Experimental results

composition, source, cohesive energy [eV per atom]
Th (heat of sublimation), lab-measured, 5.97
"B4C (rhombohedral, atomization energy from thermochemical data at 298 K, 298 K)", lab-measured, 6.36
P (sublimation energy), lab-measured, 3.44
"Ni (Fm-3m, fcc, 298 K)", lab-measured, 4.1
"GaN (P63mc, wurtzite)", lab-measured, 4.64
"Fe (bcc, sublimation energy, Einstein model analysis)", lab-measured, 4.28
Rb (sublimation energy), lab-measured, 0.83823
InBr3, lab-measured, 2.59